{"formula": "Pb0.98Ga0.02Te (Ga 2p3/2, Ga+ component, for Ga)", "source": "measured", "core-level binding energy [eV]": 1118.8}
{"formula": "Ba0.9Ca0.1MnO3 (powder, 2H hexagonal perovskite, Mn 2p3/2, Mn(IV) component; minor secondary phases present, for Mn)", "source": "measured", "core-level binding energy [eV]": 642.3}